Measured properties

HBO2 (I) | experimental | melting point 509 K
W (Im-3m, bcc) | experimental | melting point 3660 K
Zn2GeO4 (rhombohedral) | experimental | melting point 1763 K
Cu2O (cuprite, at 80 Pa) | experimental | melting point 1508 K
La2(WO4)3 (C2/c, monoclinic) | experimental | melting point 1338 K
Sm (bcc) | experimental | melting point 1345 K
In (lower limit of tabulated liquid range) | experimental | melting point 430 K
Ir | experimental | melting point 2718 K